YCrO3 (orthorhombic) | measured | unit cell a = 5.247 Å, b = 5.518 Å, c = 7.54 Å
Al9N7O3 (27R) | measured | unit cell c = 72.171 Å
NaAlSi3O8 (low-temperature triclinic albite, natural sample) | measured | unit cell b = 12.773 Å
Sb (R-3m, A7) | measured | unit cell c = 11.24 Å
LaSF (P4/nmm, powder, PbFCl type) | measured | unit cell c = 6.97 Å
KH2PO4 (I-42d, tetragonal) | measured | unit cell a = 7.42 Å, c = 6.97 Å
Pb3(SeO3)(SeO2OH)Cl3 (monoclinic) | measured | unit cell a = 7.786 Å, b = 5.626 Å, c = 12.413 Å
Ga (γ) | measured | unit cell b = 13.56 Å, c = 5.19 Å
Rb3Sn(PSe5)(P2Se6) (monoclinic) | measured | unit cell a = 14.013 Å, b = 7.344 Å, c = 21.983 Å
Li2SiO3 | measured | unit cell a = 9.392 Å, b = 5.397 Å, c = 4.66 Å
LiMgP (antifluorite type) | measured | unit cell a = 6.02 Å
Ti2.67S4 (P63mc, 4H) | measured | unit cell a = 3.438 Å
La2SrCu2O6 (tetragonal) | measured | unit cell a = 3.864 Å
Mg3Si2O5(OH)4 (orthochrysotile) | measured | unit cell a = 5.34 Å, b = 9.2 Å, c = 14.63 Å
Ho3Fe0.5SnS7 (hexagonal) | measured | unit cell a = 9.579 Å, c = 6.187 Å
HgS (α (cinnabar)) | measured | unit cell c = 9.546 Å
Ga (orthorhombic) | measured | unit cell a = 4.511 Å, b = 4.514 Å, c = 7.645 Å
Nd1.85Ce0.15CuO3.93 (tetragonal, electron-doped) | measured | unit cell a = 3.95 Å, c = 12.07 Å
Ce8Sn3Al13 (P6/mmm, AlB2 type) | measured | unit cell a = 4.454 Å, c = 4.284 Å
Na2Fe3Al2Si8O22(OH)2 (ferro-glaucophane, 298 K) | measured | unit cell a = 9.6 Å, b = 17.87 Å, c = 5.3 Å
CaCd2 (P63/mmc, MgZn2 type) | measured | unit cell a = 5.99 Å, c = 9.65 Å
Pr2O3 (P-3m1, La2O3 type) | measured | unit cell c = 5.954 Å
AgGaGe4Se10 | measured | unit cell a = 12.413 Å, b = 23.769 Å, c = 7.138 Å
Rh2CuSn (Heusler) | measured | unit cell a = 6.146 Å
Nb3Al2N (P4132, filled β-Mn type) | measured | unit cell a = 7.034 Å
KF (Fm-3m, sodium chloride structure, 298 K) | measured | unit cell a = 5.33 Å
PdPAs (PdP2 type, 298 K) | measured | unit cell a = 6.88 Å, b = 6.03 Å, c = 6.41 Å
(PbS)1.12VS2 (monoclinic misfit layer, PbS sublattice) | measured | unit cell b = 5.736 Å
NaV(HPO4)2 | measured | unit cell a = 8.43 Å, b = 9.712 Å, c = 22.133 Å
B13P2 (R-3m, B4C type) | measured | unit cell a = 5.984 Å, c = 11.85 Å
Na4MgCa3Al4(AsO3OH)12(H2O)9 (currierite, hexagonal) | measured | unit cell a = 12.206 Å, c = 9.205 Å
SmS0.45As0.55 (298 K) | measured | unit cell a = 5.8 Å